Experiment gives Xe (Fm-3m, A1 (fcc), measured below 0 C, for Xe-Xe) a bond length of 4.336 Å. Experiments find that ZrO2 (eightfold-coordinated Zr, for Zr-O) has a bond length of 2.2 Å. Experiments find that CoCl2(H2O)2 (C2/m, Cl(2) site, longer bond, for Co-Cl, 298 K) has a bond length of 2.487 Å. Experiments find that Na8B18Se18 (P21/c, average, for Na-Se, 298 K) has a bond length of 3.141 Å. Experiments find that FeSbS (P21/c, arsenopyrite type, longest of three Fe-Sb bonds, for Fe-Sb) has a bond length of 2.598 Å. Experiments find that Zn (for Zn-Zn) has a bond length of 2.7 Å. Experiments find that (NH4)2S2O8 (P21/c, peroxide bond, for O-O) has a bond length of 1.5 Å. Experiment gives Mn4Al11 (δ, triclinic aP15, for Mn-Al) a bond length of 2.42 Å. Experiments find that Bi2S3 (Pnma, bismuthinite, inner pyramid Bi to vertex S, shortest, for Bi-S) has a bond length of 2.58 Å. Experiments find that MoOF4 (form I, chain structure, nonbridging fluorine, for Mo-F) has a bond length of 1.82 Å. Experiments find that CsH3(SeO3)2 (phase I, Se(1)-O(3), for Se-O, 298 K) has a bond length of 1.689 Å. Experiments find that RbCoCl3 (P63/mmc, hexagonal, CsNiCl3 type, for Co-Cl) has a bond length of 2.46 Å. Experiments find that Cd (shorter of two sets, 6 neighbours, for Cd-Cd) has a bond length of 2.98 Å. Experiments find that Si (for Si-Si) has a bond length of 2.351 Å. Experiment gives TcP4 (Pbca, metal-metal distance, for Tc-Tc) a bond length of 3.002 Å. Experiment gives La1.9Bi0.1Cu0.5Mn1.5O6 (Pnma, powder, orthorhombic perovskite, Mn(Cu)-O1, mixed Mn/Cu site, for Mn-O, 298 K) a bond length of 1.9637 Å.